Measured properties

According to lab measurements, Al2SiO4F2 (at 589 nm, topaz, F end member, least principal value) has a refractive index of 1.606.
According to lab measurements, AlN (film, at 632.8 nm, laser CVD at 450 C, contains oxygen (<10%) and carbon (<5%)) has a refractive index of 1.95.
According to lab measurements, CaSO4(H2O)0.5 (at 589 nm, α-hemihydrate, middle principal value) has a refractive index of 1.5595.
In the laboratory, CaMg(CO3)2 (R-3, at 589 nm, dolomite, greatest principal value) shows a refractive index of 1.679.
According to lab measurements, Ag (film, at 650 nm, thick annealed film) has a refractive index of 0.07.
According to lab measurements, Na (film, at 365 nm, 298 K) has a refractive index of 0.042.
According to lab measurements, SiO2 (at 633 nm, quartz) has a refractive index of 1.547.
In the laboratory, Tl2Zn(SO4)2(H2O)6 (at 589 nm, Tutton's salt, least principal value) shows a refractive index of 1.5931.
According to lab measurements, Ca6Fe2(SO4)3(OH)12(H2O)26 (at 589 nm, in the basal plane) has a refractive index of 1.486.
In the laboratory, Rb4Ca4(V2O7)3(H2O)17 (at 589 nm, orthorhombic, greatest principal value) shows a refractive index of 1.715.
In the laboratory, Ge (diamond, 298 K) shows a refractive index of 4.
In the laboratory, ZnS (at 5000 nm, Irtran 2 material) shows a refractive index of 2.22.
In the laboratory, InAs (298 K) shows a refractive index of 3.5.
In the laboratory, Ba0.5Sr0.5Nb2O6 (at 632.8 nm, in the basal plane, 298 K) shows a refractive index of 2.3123.
In the laboratory, ZrSiO4 (I41/amd, at 589 nm, zircon, depends strongly on impurities, greatest principal value) shows a refractive index of 1.96.
In the laboratory, CaSiO3 (at 589 nm, wollastonite-2M, middle principal value) shows a refractive index of 1.63.